compound, source, resistivity [μΩ cm]
"Cr3Si (film, 293 K)", experimental, 32